As2Se3 (amorphous, at 8000 nm) | lab-measured | refractive index 2.78
Pb4Cu(SO4)(OH)8 (P21/c, at 589 nm, elyite, middle principal value) | lab-measured | refractive index 1.993